Measured properties

| formula | piezoelectric coefficient d33 [pC/N], experimental |
|---|---|
| Pb(Ti0.48Zr0.52)O3 (ceramic, poled) | 223 |
| Pb0.988(Ti0.48Zr0.52)0.976Nb0.024O3 (ceramic, poled ceramic) | 374 |